Reported measurements

When Mg3B2O6 (at 589 nm, greatest principal value) is measured, the refractive index is 1.7. When KCl (at 589.3 nm, sylvite, relative to air, 291 K) is measured, the refractive index is 1.5. Researchers measured InSb (at 619.9 nm) and found that its refractive index is 4.2. When MgFeSi2O6 (at 589 nm, greatest principal value) is measured, the refractive index is 1.7. Researchers measured UO2(NO3)2(H2O)6 (at 589 nm) and found that its refractive index is 1.5. Researchers measured KSiAlO4 (at 589 nm, greatest principal value) and found that its refractive index is 1.5. When Sr0.6Ba0.4Nb2O6 (at 514 nm, along c) is measured, the refractive index is 2.3. When Rb2Cu(SO4)2(H2O)6 (monoclinic, middle principal value) is measured, the refractive index is 1.5. Researchers measured Al2O3 (at 587.6 nm, ruby, ruby, 0.05 wt% Cr, in the basal plane, 295 K) and found that its refractive index is 1.8. Researchers measured TiO2 (amorphous, film, at 550 nm, ion beam sputtered, annealed in air at 275 C) and found that its refractive index is 2.4. Researchers measured ZnO (wurtzite, along c) and found that its refractive index is 2. Researchers measured BaY2F8 (C2/m, at 632.8 nm, monoclinic, greatest principal value, 300 K) and found that its refractive index is 1.5. When BaAl2Si2O8 (at 589 nm, paracelsian, greatest principal value) is measured, the refractive index is 1.6. When Ca2Al2SiO7 (P-421m, at 589 nm, gehlenite, along c) is measured, the refractive index is 1.7. When NaCl (film, at 550 nm) is measured, the refractive index is 1.5. When Fe6S4O21(H2O)9 (at 589 nm, borgstroemite, single tabulated value) is measured, the refractive index is 1.8.